Values from experiment

Experiment gives NH4FeBP2O8(OH) (monoclinic) a unit cell of a = 9.393 Å.

Experiment gives CuSO4(H2O)5 (triclinic) a unit cell of a = 6.12 Å, b = 10.7 Å, c = 5.97 Å.